Measured properties

| composition | electronic permittivity, lab-measured |
|---|---|
| CaSO4(H2O)2 (gypsum, optical frequencies, along a) | 2.3 |
| Al0.24Ga0.76N (film, hexagonal, epitaxial on c-sapphire, along c) | 4.5 |
| Ge (square of refractive index) | 16 |
| Gd2O3 | 3.8 |
| Si (n-type, from image-force lowering at Au contacts; same value as infrared optical (3-15 um)) | 12 |
| CuI (optical dielectric constant) | 5.5 |
| CdS (hexagonal, 298 K) | 5.3 |
| ZnS (square of refractive index) | 5.1 |
| NaBr (Fm-3m, NaCl structure, square of refractive index) | 2.6 |
| Ba0.5Sr0.5TiO3 (film, square of refractive index, film deposited at 40% OMR, 298 K) | 5.7 |
| Ge (square of refractive index) | 16 |
| InP (F-43m, zincblende) | 9.9 |
| Cu2O (Pn-3m, cubic) | 6.5 |
| BaF2 | 2.1 |
| KCl (Fm-3m, sylvite, at optical frequencies) | 2.2 |
| HgS (synthetic crystal, along c, 80 K) | 7.4 |
| AlN (film, pulsed laser deposited in 0.1 Pa N2) | 4.5 |
| RbI | 2.7 |
| WS2 (R3m, 3R, from reflectance at 0.83 um, at liquid-nitrogen temperature, along c) | 6.8 |
| InP (cubic) | 9.9 |
| CuBr (γ, 298 K) | 4.1 |
| KBr (Fm-3m, rocksalt, long-wavelength electronic) | 2.4 |
| ZnSe (ZnS structure) | 5.9 |
| SiC | 6.6 |
| In2O3 | 4.5 |
| ZnO (P63mc, wurtzite) | 3.8 |
| B (R-3m, β-rhombohedral, in the basal plane) | 9.1 |
| BN (P63/mmc, hexagonal, in the basal plane) | 5 |
| SrTiO3 (perovskite) | 5.2 |
| ZnIn2S4 (layered, in the basal plane, 300 K) | 6 |
| KI | 2.7 |
| Cu2Te (hexagonal) | 17 |